La1.9Sr0.1CuO4 (possibly oxygen deficient) | experimental | superconducting temperature 12 K
Tl0.4LaSrCu1.6O5 (P4/mmm, ceramic, TlBa2CuO5 type, zero resistance, nominal composition, minor second phase) | experimental | superconducting temperature 22 K
Dy1.2Mo6S8 | experimental | superconducting temperature 2 K
In | experimental | superconducting temperature 3.4 K